Experimental results

In the laboratory, Tl (P63/mmc, hcp, sublimation enthalpy at 298 K, 298 K) shows a cohesive energy of 182 kJ/mol.
According to lab measurements, Tb (sublimation (atomisation) enthalpy) has a cohesive energy of 391 kJ/mol.
In the laboratory, Sc (enthalpy of sublimation at 25 C, 298 K) shows a cohesive energy of 376 kJ/mol.
In the laboratory, As (enthalpy of atomization) shows a cohesive energy of 290 kJ/mol.
According to lab measurements, Ir (standard enthalpy of atomization at 25 C, most stable form, 298 K) has a cohesive energy of 690 kJ/mol.
According to lab measurements, Np has a cohesive energy of 440 kJ/mol.
According to lab measurements, Mo (atomisation enthalpy at 298.15 K, 298.15 K) has a cohesive energy of 658 kJ/mol.
In the laboratory, Nb (enthalpy of atomisation at 298 K, not 0 K, 298 K) shows a cohesive energy of 733 kJ/mol.
According to lab measurements, Rb (Im-3m, bcc, enthalpy of sublimation) has a cohesive energy of 82 kJ/mol.
According to lab measurements, Hf (enthalpy of atomisation at 298 K, from standard state, 298 K) has a cohesive energy of 619 kJ/mol.
In the laboratory, W (enthalpy of atomisation at 298 K, 298 K) shows a cohesive energy of 837 kJ/mol.
In the laboratory, Nb (bcc, heat of sublimation) shows a cohesive energy of 721 kJ/mol.